B4C (ceramic, hot pressed, 2 kg load) | experimental | Knoop hardness 2159 kgf/mm²